{"formula": "HfC (2273 K)", "source": "measured", "linear thermal expansion coefficient [10⁻⁶/K]": 7.7}
{"formula": "CaSiO3 (α, 298 to 973 K)", "source": "measured", "linear thermal expansion coefficient [10⁻⁶/K]": 11.2}
{"formula": "Pb (373 K)", "source": "measured", "linear thermal expansion coefficient [10⁻⁶/K]": 29.3}
{"formula": "KMg3(Si3Al)O10F2 (fluor-phlogopite, mean, below 400 C, along c)", "source": "measured", "linear thermal expansion coefficient [10⁻⁶/K]": 17.3}
{"formula": "NbSi2 (hexagonal)", "source": "measured", "linear thermal expansion coefficient [10⁻⁶/K]": 11.7}
{"formula": "Ni0.78Cr0.22 (resistance wire alloy, 298 K)", "source": "measured", "linear thermal expansion coefficient [10⁻⁶/K]": 14}
{"formula": "Pd (273 to 373 K)", "source": "measured", "linear thermal expansion coefficient [10⁻⁶/K]": 11.76}
{"formula": "Tc (hcp, 293 K)", "source": "measured", "linear thermal expansion coefficient [10⁻⁶/K]": 7}
{"formula": "BN (ceramic, hexagonal, hot-pressed, 97% BN, perpendicular to molding pressure, 297 to 973 K)", "source": "measured", "linear thermal expansion coefficient [10⁻⁶/K]": 0.88}
{"formula": "Bi (direction of least expansion, perpendicular to greatest)", "source": "measured", "linear thermal expansion coefficient [10⁻⁶/K]": 10.8}
{"formula": "Sc (P63/mmc, α, hcp, along c, 298 K)", "source": "measured", "linear thermal expansion coefficient [10⁻⁶/K]": 15.68}
{"formula": "Cu2V2O7 (α, orthorhombic, 610 to 720 K)", "source": "measured", "linear thermal expansion coefficient [10⁻⁶/K]": 0.43}
{"formula": "SiC (100 to 1400 K)", "source": "measured", "linear thermal expansion coefficient [10⁻⁶/K]": 5.4}
{"formula": "Y (298 K)", "source": "measured", "linear thermal expansion coefficient [10⁻⁶/K]": 12}
{"formula": "ThO2 (298 to 1973 K)", "source": "measured", "linear thermal expansion coefficient [10⁻⁶/K]": 10.43}
{"formula": "(ZrO2)0.931(Y2O3)0.069 (Fm-3m, polycrystal, cubic, 293 to 1773 K)", "source": "measured", "linear thermal expansion coefficient [10⁻⁶/K]": 10.23}